Measured properties

formula, source, static permittivity
"NiSO4(H2O)6 (α, in the basal plane)", experimental, 5.8
MgSO4(H2O)7 (along optical axis of middle refractive index), experimental, 6.05
"BaTiO3 (film, at 1 kHz, evaporated)", experimental, 200
BaCO3 (at 167 kHz), experimental, 8.5
"Al2O3 (ceramic, 99% alumina, at 25 GHz, 773 K)", experimental, 9.85
"Ta2O5 (film, photo-CVD at 250-400 C, as-deposited)", experimental, 24
"GaAs (F-43m, zincblende, clamped)", experimental, 13.2
NaF (table mostly at 300 K), experimental, 5.1
"PbZr0.4Ti0.6O3 (film, epitaxial c-axis film clamped on Nb-doped SrTiO3 (100), zero DC bias, at 17 kHz, along c)", experimental, 170
"Ba4Nd8.33ErTi18O54 (ceramic, at 4.1 GHz)", experimental, 79.5
(Bi0.5Na0.5TiO3)0.995(BaCu0.5W0.5O3)0.005 (at 1 kHz), experimental, 328
"(CaTiO3)0.6(NdAlO3)0.4 (ceramic, perovskite, at microwave frequency)", experimental, 37
"CaZrO3 (ceramic, perovskite, approximate)", experimental, 28
"MnWO4 (at 5 to 500 kHz, along a, 298 K)", experimental, 19.3
"ZnSe (microwave, 35 GHz)", experimental, 8.98
"Al2O3 (ceramic, at 1 MHz, 99% Al2O3 ceramic)", experimental, 9.8
PbS (at 25 GHz), experimental, 160
"BaMnF4 (strain-free, at 100 MHz, at melting point, along a, 1028 K)", experimental, 51
"Ba4.2Sm8.28La0.92Ti18O54 (pseudo-tungsten-bronze, at microwave frequency)", experimental, 84
"ZnS (F-43m, zincblende, at 400 MHz)", experimental, 7.85
"ZnTe (F-43m, sphalerite)", experimental, 9.67
"KCl (host lattice value at 0 K, without Li+ dipole contribution, 0 K)", experimental, 4.49
"K3Li2Nb5O15 (tetragonal tungsten bronze, along c, 298 K)", experimental, 100
"La0.75Mg0.5Ta0.25W0.25O3 (ceramic, perovskite, at microwave frequency)", experimental, 24